[experimental] GdAlO3 (orthorhombic perovskite): Curie-Weiss temperature = -4.6 K
[experimental] HoPdSn (Pnma, TiNiSi type): Curie-Weiss temperature = -7 K
[experimental] KMn0.98Ni0.02F3: Curie-Weiss temperature = -131 K
[experimental] Rh2MnGa (B2): Curie-Weiss temperature = 60 K
[experimental] Nd1.143Fe4B4: Curie-Weiss temperature = 7 K
[experimental] Ho0.4Gd0.6Al2: Curie-Weiss temperature = 114 K
[experimental] Co2AlO4 (Fd-3m, spinel): Curie-Weiss temperature = -30 K
[experimental] TmMnO3 (hexagonal, Curie-Weiss fit above the Néel temperature TN1): Curie-Weiss temperature = -74 K
[experimental] CsMnBr3 (P63/mmc, CsNiCl3 type, from 195 to 297 K data): Curie-Weiss temperature = -167 K
[experimental] NiTe (P63/mmc, NiAs type): Curie-Weiss temperature = -1110 K
[experimental] TmH2 (polycrystal): Curie-Weiss temperature = -40 K
[experimental] KO2 (IV, fit below 80 K): Curie-Weiss temperature = 2.3 K
[experimental] TmBa2Cu3O7 (orthorhombic 1-2-3): Curie-Weiss temperature = -13 K
[experimental] Pr0.7Ca0.3MnO3 (fit to high-temperature paramagnetic data): Curie-Weiss temperature = 55 K
[experimental] TmMn6Sn6: Curie-Weiss temperature = 304 K
[experimental] SmFe4Al8 (I4/mmm, ThMn12 type): Curie-Weiss temperature = 68 K